Researchers measured K2Hg(SCN)4 (at 589 nm, greatest principal value) and found that its refractive index is 1.9.
When NaF (visible spectrum) is measured, the refractive index is 1.32.
Researchers measured HAlO2 (at 589 nm, diaspore, middle principal value) and found that its refractive index is 1.722.
When Rb2Fe(SO4)2(H2O)6 (at 434 nm, middle principal value) is measured, the refractive index is 1.4973.
When BaSe (Fm-3m, at 589 nm, B1) is measured, the refractive index is 2.268.
When MnSO4(H2O)5 (at 589 nm, triclinic, greatest principal value) is measured, the refractive index is 1.514.
Researchers measured Ca3Cr2(SiO4)3 (Ia-3d, at 589 nm, garnet, pure synthetic end member) and found that its refractive index is 1.865.
Researchers measured LiNbO3 (at 441.6 nm, stoichiometric composition, along c, 298 K) and found that its refractive index is 2.2841.
Researchers measured Na2SO4(H2O)10 (at 589 nm, mirabilite, least principal value) and found that its refractive index is 1.39.
Researchers measured ZnSe (polycrystal, at 1000 nm) and found that its refractive index is 2.485.
When HgS (at 1600 nm, cinnabar, along c) is measured, the refractive index is 2.9344.
When Mn3Al2(SiO4)3 (at 671 nm, spessartine, natural mineral) is measured, the refractive index is 1.805.
When Al2SiO5 (at 589 nm, cyanite, single value for birefringent crystal) is measured, the refractive index is 1.72.
Researchers measured AlAs (F-43m, zincblende, near the band gap energy, 298 K) and found that its refractive index is 3.2.
When ZnSe (at 2500 nm) is measured, the refractive index is 2.4.
Researchers measured InSb (film, at 5000 nm, evaporated film) and found that its refractive index is 4.